{"formula": "BeO (ceramic, ceramic of density 2.8 g/cm3, 298 to 973 K)", "source": "experimental", "linear thermal expansion coefficient [10⁻⁶/K]": 8.4}
{"formula": "SiC", "source": "experimental", "linear thermal expansion coefficient [10⁻⁶/K]": 5.7}
{"formula": "AlN (ceramic, 99.8% pure, 298 to 673 K)", "source": "experimental", "linear thermal expansion coefficient [10⁻⁶/K]": 4.3}
{"formula": "Sr0.5Hf2(PO4)3 (powder, NZP type, along c, 298 to 1273 K)", "source": "experimental", "linear thermal expansion coefficient [10⁻⁶/K]": 1.7}
{"formula": "Ag (99.999% purity)", "source": "experimental", "linear thermal expansion coefficient [10⁻⁶/K]": 19}
{"formula": "C (diamond)", "source": "experimental", "linear thermal expansion coefficient [10⁻⁶/K]": 1.4}
{"formula": "SiC (beta, 1000 K)", "source": "experimental", "linear thermal expansion coefficient [10⁻⁶/K]": 4.9}
{"formula": "Li2Al2Si3O10 (polycrystal, 293 to 1273 K)", "source": "experimental", "linear thermal expansion coefficient [10⁻⁶/K]": -0.7}
{"formula": "MoAl2", "source": "experimental", "linear thermal expansion coefficient [10⁻⁶/K]": 10}
{"formula": "Al0.9986Mo0.0014 (rapidly quenched foil, 0.5 wt% Mo, 423 K)", "source": "experimental", "linear thermal expansion coefficient [10⁻⁶/K]": 21}
{"formula": "Ca0.425La1.15S2.15 (ceramic)", "source": "experimental", "linear thermal expansion coefficient [10⁻⁶/K]": 15}
{"formula": "Zn (polycrystal, textured rolled sheet, 0.65 mm thick, along transverse direction, 303 to 323 K)", "source": "experimental", "linear thermal expansion coefficient [10⁻⁶/K]": 14}